Measured properties

| compound | static permittivity, lab-measured |
|---|---|
| S (orthorhombic, static (infinite wavelength), along c) | 4.66 |
| LiNbO3 (unclamped, along a) | 84.6 |
| Al2O3 (R-3c, ceramic, α (corundum), at 10 GHz, 99.9% alumina, grain size 1-6 um, 298 K) | 9.8 |
| RbHSO4 (along a, 298 K) | 7 |
| Li0.75Fe1.75Ti0.5O4 (ceramic, spinel, low-loss sample) | 10 |
| Mg2TiO4 (ceramic, at 1 MHz) | 14 |
| Pb0.99Sr0.01Zr0.53Ti0.47O3 (ceramic, poled, constant stress (eps33T), along poling axis) | 584 |
| Li2Ti0.76(MgNb2)0.08O3 (ceramic, microwave frequency) | 21 |
| Al6Si2O13 (ceramic, at 1 MHz, weak field, 298 K) | 6.5 |
| NH4H2PO4 (unclamped, along a) | 56 |
| La2O3 (P-3m1, hexagonal) | 30 |
| AlN (ceramic, at 8.5 GHz, hot-pressed, 298 K) | 8.15 |